Values from experiment

Experiments find that PbCl2 (PbCl2 type (C23)) has a unit cell of a = 7.62 Å, b = 4.535 Å, c = 9.05 Å.

Experiment gives N (β) a unit cell of a = 4.039 Å.

Experiment gives TmI3 (R-3, BiI3 type) a unit cell of a = 7.415 Å, c = 20.78 Å.

Experiment gives Re0.6Fe2.4B (P42/n, Ti3P type) a unit cell of a = 8.683 Å, c = 4.329 Å.

Experiment gives LiNi0.8Co0.08Mn0.1Fe0.02O2 (R-3m, powder, α-NaFeO2 type) a unit cell of a = 2.878 Å, c = 14.215 Å.

Experiments find that Nd2PbSe4 (α, cubic) has a unit cell of a = 8.88 Å.

Experiments find that Mn (δ, cI2, phase stable above 1135 C) has a unit cell of a = 3.081 Å.

Experiments find that SmNi4B (P6/mmm, 298 K) has a unit cell of c = 6.957 Å.

Experiment gives TiSnNi (F-43m, MgAgAs type (half-Heusler)) a unit cell of a = 5.927 Å.

Experiment gives K2Cd(CN)4 (Fd-3m, spinel) a unit cell of a = 12.84 Å.

Experiments find that TiO2 (I41/amd, powder, anatase, undoped, sonochemical) has a unit cell of a = 3.803 Å, c = 9.559 Å.

Experiment gives Na7Pa6F31 (R-3, rhombohedral, hexagonal axes) a unit cell of a = 14.81 Å, c = 9.85 Å.

Experiments find that MnUO2F4(H2O)4 (triclinic) has a unit cell of a = 7.33 Å, b = 6.89 Å, c = 9.833 Å.

Experiment gives Bi2Ca2Sr2Cu3O10 (I4/mmm, pseudo-tetragonal cell) a unit cell of c = 37.1 Å.

Experiments find that K2Hg(CN)4 (Fd-3m, spinel) has a unit cell of a = 12.8 Å.

Experiment gives Cu2MnSnS4 (tetragonal) a unit cell of c = 10.844 Å.

Experiments find that Ti0.8Zr0.2H1.85 (Fm-3m, CaF2 type) has a unit cell of a = 4.509 Å.

Experiments find that PrInAu2 (Fm-3m, Heusler type, cubic cell doubled relative to CsCl cell, 298 K) has a unit cell of a = 7.055 Å.

Experiments find that MnO (Fm-3m, NaCl type (B1), 117 K) has a unit cell of a = 4.426 Å.

Experiment gives Ag3Pb6Sb11S24 (ramdohrite) a unit cell of a = 19.24 Å, b = 13.08 Å, c = 8.73 Å.

Experiment gives BiCuSeO (P4/nmm, ZrCuSiAs type) a unit cell of a = 3.927 Å, c = 8.929 Å.

Experiments find that Li3Zn2SbO6 (powder) has a unit cell of a = 5.259 Å, b = 9.036 Å, c = 5.209 Å.

Experiments find that GeAs2 (oP24) has a unit cell of a = 14.76 Å, b = 10.16 Å, c = 3.728 Å.

Experiments find that PrHo3S6 (monoclinic, unique axis c (gamma angle given)) has a unit cell of a = 10.96 Å, b = 11.26 Å, c = 3.98 Å.